Laboratory data

formula & method & magnetic order \\
\hline
NiMn (ordered, alternate (001) Ni and Mn layers) & experiment & antiferromagnetic \\
CoPS3 & experiment & antiferromagnetic \\